Values from experiment

Q: What superconducting temperature has been measured for V3Ga (Pm-3n, β, Cr3Si type, highest literature value)?
A: 16.5 K.

Q: What superconducting temperature has been measured for YBa2Cu2.91Mn0.09O6.87?
A: 79 K.

Task: give the experimental result for La1.5Sr0.5Ca0.7Y0.3Cu2O6 (I4/mmm, ceramic, 326 structure, tetragonal, onset, nominal composition, O2-HIP annealed).
Answer: superconducting temperature 44 K

Q: What superconducting temperature has been measured for YOsB2 (oP16 (LuRuB2 type))?
A: 2.22 K.

Task: give the experimental result for Bi2Sr2CaCu2O8 (Bi-2212, optimally doped).
Answer: superconducting temperature 95 K

Q: What superconducting temperature has been measured for Nb0.85Ti0.15N0.82C0.028 (Fm-3m, B1 (NaCl), onset; metal ratio nominal, N and C contents analysed)?
A: 16.6 K.

Task: give the experimental result for MgB2 (polycrystal, onset, sintered 660 C 48 h).
Answer: superconducting temperature 38 K

Task: give the experimental result for Tl0.87Ba1.4La0.6CuO4.57 (polycrystal, tetragonal, as quenched).
Answer: superconducting temperature 42 K

Task: give the experimental result for LuBa2Cu3O7 (oxygen-deficient O7-δ).
Answer: superconducting temperature 85 K

Q: What superconducting temperature has been measured for Er2Fe3Si5 (approximate)?
A: 0.9 K.

Task: give the experimental result for Bi2Sr2Ca2Cu3O10 (Bi-2223, highest reported, optimized doping, nominal oxygen content).
Answer: superconducting temperature 110 K

Q: What superconducting temperature has been measured for Mo (high purity)?
A: 0.92 K.

Task: give the experimental result for Nb0.055Mo0.301Re0.187Ru0.383Rh0.074 (P63/mmc, hcp).
Answer: superconducting temperature 6.69 K

Q: What superconducting temperature has been measured for Tl0.5Pb0.5Sr2CuO5 (oxygen-deficient, O5-delta)?
A: 40 K.

Q: What superconducting temperature has been measured for La3S4 (I-43d, γ, Th3P4 type, approximate value)?
A: 8 K.

Task: give the experimental result for (Cu0.75Mo0.25)Sr2(Ce0.75Y0.25)4Cu2O13 (I4/mmm, highest Tc, O13+delta).
Answer: superconducting temperature 55 K

Q: What superconducting temperature has been measured for YBa2Cu3O7 (orthorhombic)?
A: 92 K.

Task: give the experimental result for MgB2 (film, ultrathin film, approximate value).
Answer: superconducting temperature 37 K

Q: What superconducting temperature has been measured for Zn (polycrystal, transition midpoint, preliminary experiment)?
A: 0.85 K.

Q: What superconducting temperature has been measured for Ba2CuO4 (I4/mmm, film, maximum Tc)?
A: 85 K.

Task: give the experimental result for YBa2Cu3O7 (nominal formula, exact oxygen content not stated; untwinned).
Answer: superconducting temperature 92 K

Q: What superconducting temperature has been measured for Y9Co7?
A: 1.7 K.

Task: give the experimental result for TlBa2CaCu2O7 (1212, as-synthesized under oxygen pressure, oxygen content not fixed).
Answer: superconducting temperature 50 K

Task: give the experimental result for Sn (zero resistance, 1913 measurement).
Answer: superconducting temperature 3.8 K